Values from experiment

- Mg2SiO4 (γ): elastic constant C44 (lab-measured) 126 GPa
- SrTiO3 (cubic): elastic constant C44 (lab-measured) 127 GPa
- Ba2NaNb5O15 (orthorhombic): elastic constant C44 (lab-measured) 65 GPa
- Ni2SiO4 (olivine, 298 K): elastic constant C44 (lab-measured) 71 GPa
- C (Fd-3m, diamond, 13C enriched (13C fraction 0.992)): elastic constant C44 (lab-measured) 578 GPa
- Zn: elastic constant C44 (lab-measured) 40 GPa
- Au0.8Cu0.2 (Fm-3m, A1, adiabatic, 298 K): elastic constant C44 (lab-measured) 48 GPa
- Si (298 K): elastic constant C44 (lab-measured) 80 GPa
- Ir: elastic constant C44 (lab-measured) 262 GPa
- Pr (P63/mmc, α-La type (dhcp)): elastic constant C44 (lab-measured) 14 GPa
- Sn (white tin, 288 K): elastic constant C44 (lab-measured) 22 GPa
- Fe0.95O (cubic, 298 K): elastic constant C44 (lab-measured) 46 GPa